Values from experiment

In the laboratory, Mg1.6Fe0.4SiO4 (Pnma, polycrystal, olivine structure, bulk density 3.365 g/cm3) shows a longitudinal speed of sound of 8.02 km/s.
According to lab measurements, RbMnF3 (Pm-3m, perovskite (cubic), Hill average from single-crystal constants, 295 K) has a longitudinal speed of sound of 5.109 km/s.
In the laboratory, BaTiO3 (piezoelectric transducer material) shows a longitudinal speed of sound of 5.3 km/s.
In the laboratory, HgTe (along [100], 290 K) shows a longitudinal speed of sound of 2.58 km/s.
According to lab measurements, MgSiO3 (akimotoite) has a longitudinal speed of sound of 10.1 km/s.
In the laboratory, AlN (ceramic, density 3.23 g/cm3) shows a longitudinal speed of sound of 10.7 km/s.
According to lab measurements, TiB2 (ceramic, typical polycrystalline ceramic, density 4.48 g/cm3) has a longitudinal speed of sound of 10.91 km/s.
According to lab measurements, In (polycrystal, 293 K) has a longitudinal speed of sound of 2.56 km/s.